Experiment gives GdB6 a density of 5.28 g/cm³.
Experiments find that BaI2 (Pnma, C23) has a density of 5.15 g/cm³.
Experiments find that Cs (Im-3m, bcc, 298 K) has a density of 1.87 g/cm³.
Experiments find that C (Fd-3m, diamond, theoretical (X-ray) density) has a density of 3.514 g/cm³.
Experiments find that AlPO4(H2O)2 (variscite, printed as specific gravity) has a density of 2.5 g/cm³.
Experiments find that LaB6 (cubic) has a density of 4.71 g/cm³.
Experiment gives PuO2 (theoretical density) a density of 11.5 g/cm³.
Experiments find that Ta2Be17 (hexagonal, theoretical density) has a density of 5.05 g/cm³.
Experiments find that K2CaU6O20(H2O)9 (Cmmm, agrinierite, calculated from X-ray cell) has a density of 5.62 g/cm³.
Experiments find that Pb (at STP) has a density of 11.34 g/cm³.
Experiment gives FeSiO3 (ferrosilite (orthopyroxene)) a density of 3.9 g/cm³.
Experiments find that UAl3 has a density of 6.72 g/cm³.
Experiments find that Cu2MnGeS4 (orthorhombic) has a density of 4.11 g/cm³.
Experiment gives Y1.95Th0.05Si2O7 (yttrialite) a density of 4 g/cm³.
Experiment gives Ag2HgI4 (α, tetragonal) a density of 6.02 g/cm³.
Experiments find that BiI3 has a density of 5.78 g/cm³.
Experiment gives MnBe12 a density of 2.403 g/cm³.
Experiment gives MnFe2O4 (Fd-3m, spinel) a density of 4.8 g/cm³.
Experiment gives Na2BeSi2O6 (chkalovite, specific gravity of mineral) a density of 2.66 g/cm³.
Experiments find that CoAsS (cobaltite, 298 K) has a density of 6.28 g/cm³.
Experiments find that Ba(Ca0.33Ta0.67)O3 (perovskite-type) has a density of 7.265 g/cm³.
Experiments find that Pu (δ, fcc, X-ray density for Pu atomic weight 244, 593 K) has a density of 16.254 g/cm³.
Experiments find that BaCr8O13 (hexagonal, 288 K) has a density of 5.4 g/cm³.
Experiment gives H2O (ice, pure, air-free ice, 273 K) a density of 0.9168 g/cm³.
Experiments find that Tl2Ca2Ba2Cu3O10 (I4/mmm) has a density of 6.96 g/cm³.
Experiment gives Sr (P63/mmc, hcp, 688 K) a density of 2.543 g/cm³.
Experiments find that Cr3C2 (orthorhombic (D5_10)) has a density of 6.7 g/cm³.
Experiment gives Ta (613 K) a density of 16.526 g/cm³.
Experiments find that RbYbO2 has a density of 7.4 g/cm³.
Experiments find that Ni (relative density, >99% Ni, 298 K) has a density of 8.9 g/cm³.
Experiments find that Al2Si2O5(OH)4 (kaolin) has a density of 2.5 g/cm³.
Experiment gives KNO3 (Pnma, niter, calculated from unit cell) a density of 2.104 g/cm³.